Reported measurements

NaCe(SO4)2(H2O) (P3121, X-ray density) by measurement -> density 3.378 g/cm³
Tl2S (R-3, carlinite, directly measured on natural mineral grains) by measurement -> density 8.1 g/cm³
MgCO3(H2O)3 (nesquehonite) by measurement -> density 1.83 g/cm³
(NH4)2SiF6 (Fm-3m, cryptohalite, artificial material) by measurement -> density 2.011 g/cm³
MnO2 (polianite) by measurement -> density 5 g/cm³
Ag3Sb (orthorhombic) by measurement -> density 9.8 g/cm³
SiC (ceramic, technical ceramic) by measurement -> density 3.1 g/cm³
ThB4 (tetragonal, theoretical density) by measurement -> density 8.43 g/cm³
Cu2Se (Fm-3m, berzelianite) by measurement -> density 6.65 g/cm³
Sb (native mineral, given as specific gravity) by measurement -> density 6.69 g/cm³
AmO2 (cubic) by measurement -> density 11.7 g/cm³
EuLu2S4 (I-43d, Th3P4 type) by measurement -> density 7 g/cm³
MgFe(CO3)2 (R-3c, pistomesite) by measurement -> density 3.5 g/cm³
Ag0.5In2.5S4 (Fd-3m, spinel) by measurement -> density 4.92 g/cm³
H6K3Al5(PO4)8(H2O)18 (taranakite) by measurement -> density 2.11 g/cm³
Fe2SiO4 (fayalite) by measurement -> density 4.39 g/cm³
SrTiO3 (Pm-3m, cubic perovskite, 298 K) by measurement -> density 5.12 g/cm³
TlBr3(H2O)4 by measurement -> density 3.65 g/cm³
Cr2O3 (R-3c, eskolaite, X-ray density from lattice constants) by measurement -> density 5.208 g/cm³
MnCO3 (rhodochrosite, mineral, from specific gravity) by measurement -> density 3.7 g/cm³
LiAl(Si2O5)2 (petalite) by measurement -> density 2.5 g/cm³
Mg(OH)2 (brucite) by measurement -> density 2.362 g/cm³
Se (gray (metallic), hexagonal, 293 K) by measurement -> density 4.81 g/cm³
S (orthorhombic, listed as specific gravity) by measurement -> density 2.07 g/cm³
NaAlSiO4 (nepheline, 293 K) by measurement -> density 2.623 g/cm³
B (fiber, 296 K) by measurement -> density 2.45 g/cm³
ZrSi by measurement -> density 5.65 g/cm³
SiO2 (α-tridymite, 298 K) by measurement -> density 2.27 g/cm³
Al2Si2O5(OH)4 (kaolinite, printed as specific gravity) by measurement -> density 2.6 g/cm³
TcF6 by measurement -> density 3 g/cm³
ThP by measurement -> density 8.813 g/cm³
Tl2CO3 (298 K) by measurement -> density 7.23 g/cm³